Experimental results

As measured, RbI (150 C to melting point, for Kr) is found to have an activation energy of diffusion of 1.3 eV.
As measured, Na2S (Fm-3m, antifluorite, below 520 °C, extrinsic region, for Na) is found to have an activation energy of diffusion of 0.77 eV.
As measured, SiO2 (amorphous, film, under 1 MV/cm bias, H2/N2 ambient, for Cu, 623 to 723 K) is found to have an activation energy of diffusion of 1.8 eV.
As measured, GaAs (low Si concentration, SiO2 cap, for Si) is found to have an activation energy of diffusion of 6.8 eV.
As measured, ZnFe2O4 (includes thermal vacancy formation, for Fe) is found to have an activation energy of diffusion of 3.5 eV.
SiO2 (amorphous, ion implant source, O2 ambient, for As) was studied experimentally, and its activation energy of diffusion equals 3.7 eV.
As measured, BaTiO3 (chemical diffusion, undoped, in air, for O, 1073 to 1273 K) is found to have an activation energy of diffusion of 2.4 eV.
As measured, InSb (low concentration limit, for Zn) is found to have an activation energy of diffusion of 0.7 eV.
As measured, Cu2O (bulk, at constant oxygen partial pressure, for O, 985 to 1373 K) is found to have an activation energy of diffusion of 1.5 eV.
Ge (interstitial component, for Ag, 973 to 1173 K) was studied experimentally, and its activation energy of diffusion equals 1 eV.
Si (for In, 1423 to 1515 K) was studied experimentally, and its activation energy of diffusion equals 3.9 eV.
As measured, Ni (at 0.62-0.93 of melting point, for Cu) is found to have an activation energy of diffusion of 2.6 eV.